## Mo (200 K)
Experimental results
Seebeck coefficient: 2.5 μV/K

## Ti
Experimental results
Seebeck coefficient: 7.3 μV/K

## Ta (1000 K)
Experimental results
Seebeck coefficient: 1.6 μV/K

## Re (older Pb reference scale, 273 K)
Experimental results
Seebeck coefficient: -5 μV/K

## Ti (99.93% pure, 473 K)
Experimental results
Seebeck coefficient: 7.4 μV/K

## Cu3AsS4 (Pmn21, 7.8e+19 carriers per cm³, enargite, n-type, 300 K)
Experimental results
Seebeck coefficient: -130 μV/K

## W (older Pb reference scale, 150 K)
Experimental results
Seebeck coefficient: -2.5 μV/K

## VO2 (metallic, rutile, in the basal plane, 348 K)
Experimental results
Seebeck coefficient: -23 μV/K

## Li (298 K)
Experimental results
Seebeck coefficient: 12 μV/K

## Lu (300 K)
Experimental results
Seebeck coefficient: -4.3 μV/K

## CuRh2Se4 (Fd-3m, spinel, 298 K)
Experimental results
Seebeck coefficient: 7.3 μV/K

## Bi2Te3 (1.1e+19 carriers per cm³, p-type, in the basal plane, 300 K)
Experimental results
Seebeck coefficient: 245 μV/K